Laboratory data

- Zn (commercial purity, typical value, 298 K): density (measured) 7.14 g/cm³
- Li2C2 (orthorhombic): density (measured) 1.3 g/cm³
- Rb (291 K): density (measured) 1.518 g/cm³
- La0.95Sr0.05FeO3 (powder, X-ray cell density): density (measured) 6.5896 g/cm³
- Yb (Fm-3m, fcc, calculated from cell dimensions): density (measured) 7.01 g/cm³
- CoAsS (Pca21, cobaltite): density (measured) 6.33 g/cm³
- Ir: density (measured) 22.5 g/cm³
- NbAl3 (tetragonal, theoretical density): density (measured) 4.46 g/cm³